Measurements on Pd2MnSb (Fm-3m, polycrystal, L2_1, dilute 111Cd probe at Mn site, for Cd, 20 K) yield a hyperfine field of 21 T.